{"formula": "UO2 (approximate, from hyperstoichiometric oxide, for O)", "source": "measured", "interstitial migration energy [kJ/mol]": 90}